$E_g$(barium bismuth titanate) = 3.3 eV.

The band gap of BaOs4P12 is 0 eV, as it is metallic.